Experimental results

Q: What refractive index has been measured for GeO2 (amorphous, film, at 550 nm)?
A: 1.6059.

Q: What refractive index has been measured for NaCrSi2O6 (C2/c, at 589 nm, ureyite, synthetic, hydrothermal at 20 kbar, greatest principal value)?
A: 1.781.

Task: give the experimental result for NH4H2PO4 (in the basal plane).
Answer: refractive index 1.52

Task: give the experimental result for NaI (extrapolated to infinite wavelength).
Answer: refractive index 1.73

Task: give the experimental result for KNbO3 (at 1500 nm, orthorhombic, greatest principal value, 295 K).
Answer: refractive index 2.2341

Task: give the experimental result for GaN (at 500 nm, β, cubic, 298 K).
Answer: refractive index 2.349

Q: What refractive index has been measured for CaSiO3 (at 589 nm, β-wollastonite, least principal value)?
A: 1.616.

Task: give the experimental result for U(SO4)2(H2O)4 (at 589 nm, middle principal value).
Answer: refractive index 1.62

Task: give the experimental result for SiC (at 589 nm, hexagonal, along c).
Answer: refractive index 2.691

Q: What refractive index has been measured for Si3N4 (amorphous, film, as-deposited PECVD at 300 C, slightly silicon-rich)?
A: 1.88.

Task: give the experimental result for PbCO3 (at 589 nm, cerussite, middle principal value).
Answer: refractive index 2.0763

Task: give the experimental result for ZnO (film, at 550 nm).
Answer: refractive index 2.04

Task: give the experimental result for InP (F-43m, zincblende, about 540-590 nm where possible).
Answer: refractive index 3.45

Task: give the experimental result for CaTiO3 (at 590 nm, perovskite, least principal value).
Answer: refractive index 2.3

Task: give the experimental result for K2Co(SO4)2(H2O)6 (at 589 nm, middle principal value).
Answer: refractive index 1.4867

Q: What refractive index has been measured for Na0.8Ca0.2Al1.2Si2.8O8 (at 589 nm, low-temperature plagioclase (oligoclase), least principal value)?
A: 1.538.

Q: What refractive index has been measured for KAl2(PO4)2OH(H2O)2 (at 589 nm, monoclinic, middle principal value)?
A: 1.564.

Task: give the experimental result for NaCa3(UO2)(CO3)3SO4F(H2O)4 (at 589 nm, in the basal plane).
Answer: refractive index 1.581

Task: give the experimental result for Be3Al2Si6O18 (at 589 nm, beryl, natural emerald, Chivor, Colombia, along c).
Answer: refractive index 1.571

Q: What refractive index has been measured for Ni (at 10600 nm)?
A: 7.39.

Task: give the experimental result for InN (P63mc, wurtzite, 300 K).
Answer: refractive index 2.9

Q: What refractive index has been measured for CaTiO3 (average over directions)?
A: 2.35.

Q: What refractive index has been measured for ZnCO3 (at 589 nm, smithsonite, greatest principal value)?
A: 1.85.

Q: What refractive index has been measured for SrS (extrapolated to infinite wavelength)?
A: 1.927.